Measured properties

- GaN (averaged effective mass): electron mass (measured) 0.19 m_e
- Eu8Ga16Ge30 (I-43m, α, clathrate type VIII, n-type, deduced from transport, approximate): electron mass (measured) 1.5 m_e
- Ge (L1 valley, extrapolated to band edge, transverse, 20 K): electron mass (measured) 0.0796 m_e
- GaSe (along c): electron mass (measured) 1.6 m_e
- SiC (4H, geometric mean of M-Γ and M-K masses, in the basal plane): electron mass (measured) 0.42 m_e
- PbSe (Fm-3m, rock-salt): electron mass (measured) 0.1 m_e
- SiC (6H, geometric mean of M-Γ and M-K masses, in the basal plane): electron mass (measured) 0.48 m_e
- GaAs (at the bottom of the conduction band): electron mass (measured) 0.0665 m_e
- InP (F-43m, polycrystal, 1.8e+19 carriers per cm³, zincblende, Te-doped, 300 K): electron mass (measured) 0.121 m_e
- PbS (Fm-3m, rock salt, L valley, transverse, 4.2 K): electron mass (measured) 0.08 m_e
- InP: electron mass (measured) 0.086 m_e
- CdSe (perpendicular mass, used for density of states, in the basal plane): electron mass (measured) 0.13 m_e
- CdO (300 K): electron mass (measured) 0.2 m_e
- InAs (pure sample, approximate): electron mass (measured) 0.02 m_e
- InP (averaged effective mass): electron mass (measured) 0.077 m_e
- AlAs (zincblende, transverse): electron mass (measured) 0.19 m_e
- Si (density-of-states, single valley): electron mass (measured) 0.3216 m_e
- ZnTe (average weighted mass): electron mass (measured) 0.12 m_e
- Si (Fd-3m, diamond, density-of-states, 4 K): electron mass (measured) 1.06 m_e
- GaP (X minimum, transverse): electron mass (measured) 0.25 m_e
- Si (Fd-3m, cubic diamond, density-of-states, 298 K): electron mass (measured) 1.08 m_e
- CuCl: electron mass (measured) 0.41 m_e
- ZnSb (density-of-states): electron mass (measured) 0.15 m_e
- GaAs (isotropic): electron mass (measured) 0.067 m_e